Laboratory data

S (orthorhombic, hole trap, dissolved CS2 molecules, for CS2) | measured | defect level above the valence band 0.19 eV
Si (double acceptor, first electron accepted, for Zn) | measured | defect level above the valence band 0.31 eV